Laboratory data

Experiment gives B2O3 (298 K) a standard entropy of 13 cal/(mol K).

Experiment gives AlN (298 K) a standard entropy of 4.8 cal/(mol K).

Experiments find that NaAlSi3O8 (albite, 298 K) has a standard entropy of 50 cal/(mol K).

Experiment gives Al(OH)3 (γ, gibbsite, 298 K) a standard entropy of 16 cal/(mol K).

Experiments find that CaSiO3 (β (wollastonite), 298 K) has a standard entropy of 20 cal/(mol K).

Experiment gives LiCl (298 K) a standard entropy of 14 cal/(mol K).

Experiments find that SiO2 (coesite, 298 K) has a standard entropy of 9.3 cal/(mol K).

Experiments find that VSi2 (298 K) has a standard entropy of 14 cal/(mol K).

Experiment gives Ag (298 K) a standard entropy of 10 cal/(mol K).

Experiments find that Mg2TiO4 (spinel, 298 K) has a standard entropy of 25 cal/(mol K).

Experiment gives CaF2 (fluorite, 298 K) a standard entropy of 16 cal/(mol K).

Experiments find that PbSeO4 (298 K) has a standard entropy of 40 cal/(mol K).

Experiments find that SbBr3 (298 K) has a standard entropy of 54 cal/(mol K).

Experiments find that Tl (P63/mmc, hcp) has a standard entropy of 15 cal/(mol K).

Experiment gives CaAl2Si2O8 (anorthite, 298 K) a standard entropy of 48 cal/(mol K).

Experiments find that Au (298 K) has a standard entropy of 11 cal/(mol K).